Values from experiment

As measured, Gd (fit above 300 K, for Gd) is found to have an effective paramagnetic moment of 7.73 μB. NaO2 (Fm-3m, NaCl type, per O2- superoxide anion, room-temperature phase, for O) was studied experimentally, and its effective paramagnetic moment equals 1.97 μB. As measured, CrSe (P63/mmc, for Cr) is found to have an effective paramagnetic moment of 4.6 μB. Cr5S6 (ordered NiAs type, for Cr) was studied experimentally, and its effective paramagnetic moment equals 4.8 μB. As measured, CsCuCl3 (for Cu, 90 to 300 K) is found to have an effective paramagnetic moment of 1.95 μB. As measured, NiRh2O4 (for Ni, 380 to 900 K) is found to have an effective paramagnetic moment of 4.08 μB. As measured, Ce10La70Ru20 (amorphous, film, for Ce) is found to have an effective paramagnetic moment of 0.6 μB. As measured, CuAl2O4 (Fd-3m, spinel, quenched from 1173 K, for Cu) is found to have an effective paramagnetic moment of 2.31 μB. As measured, Tl2Fe(SO4)2(H2O)6 (for Fe, 299 K) is found to have an effective paramagnetic moment of 5.46 μB. As measured, Dy (α, paramagnetic state, for Dy, 298 K) is found to have an effective paramagnetic moment of 10.83 μB. TmMn2 (P63/mmc, hexagonal Laves C14, for Tm) was studied experimentally, and its effective paramagnetic moment equals 7.64 μB. As measured, HoCuAl (Fe2P type, for Ho) is found to have an effective paramagnetic moment of 10.9 μB. GdCl3 (from Curie constant, for Gd) was studied experimentally, and its effective paramagnetic moment equals 7.97 μB. Mn0.33NbS2 (P6322, for Mn) was studied experimentally, and its effective paramagnetic moment equals 5.56 μB. HoH3.06 (polycrystal, for Ho) was studied experimentally, and its effective paramagnetic moment equals 10.1 μB. Mn0.47Ga0.53 (for Mn, 723 to 1008 K) was studied experimentally, and its effective paramagnetic moment equals 4.17 μB.